The band gap is 7.0 eV in KH₂PO₄, against 1.82 eV in KSb₅S₈.